## Ag2In2SiS6 (monoclinic, incongruent)
Experimental results
melting point: 860 °C

## Al2O3 (α, whisker)
Experimental results
melting point: 2040 °C

## Si3H8
Experimental results
melting point: -117.2 °C

## TiP
Experimental results
melting point: 1860 °C

## NO2Cl (solid)
Experimental results
melting point: -145 °C

## GeO2 (soluble form)
Experimental results
melting point: 1115 °C

## GaPd
Experimental results
melting point: 1020 °C

## TiO2 (P42/mnm, ceramic, rutile, approximate, depends on oxygen partial pressure)
Experimental results
melting point: 1840 °C